When La1.8Sr0.2CuO4 (positive temperature coefficient above 150 K, along c, 300 K) is measured, the resistivity is 80000 μΩ cm.
Researchers measured Al (annealed, 293 K) and found that its resistivity is 2.82 μΩ cm.
When Po (R-3m, β, simple rhombohedral, 273 K) is measured, the resistivity is 44 μΩ cm.
Researchers measured W (3273 K) and found that its resistivity is 100 μΩ cm.
Researchers measured La(Fe0.91Al0.09)13 (298 K) and found that its resistivity is 157 μΩ cm.
When Pd (273 K) is measured, the resistivity is 9.1 μΩ cm.
Researchers measured YBa2Cu2.95Fe0.05O7 (ceramic, sintered bar, approximate value, oxygen content about 7, 298 K) and found that its resistivity is 500 μΩ cm.
Researchers measured Zn (688 K) and found that its resistivity is 17 μΩ cm.
Researchers measured Mg (hexagonal, along c, 298 K) and found that its resistivity is 3.8 μΩ cm.
When Au0.2648Pd0.7352 (400 K) is measured, the resistivity is 27.95 μΩ cm.
Researchers measured Sb (polycrystal, ideal (residual part subtracted), 273 K) and found that its resistivity is 37.6 μΩ cm.
Researchers measured Ru (P63/mmc, hcp, in the basal plane, 100 K) and found that its resistivity is 1.55 μΩ cm.
When NbB2 (300 K) is measured, the resistivity is 25.7 μΩ cm.
Researchers measured Fe0.052Ni0.948 (293 K) and found that its resistivity is 10.6 μΩ cm.
When Au (fcc, 298 K) is measured, the resistivity is 2.1 μΩ cm.
When Cu0.046Ni0.954 (5 wt% Cu, 273 K) is measured, the resistivity is 11.49 μΩ cm.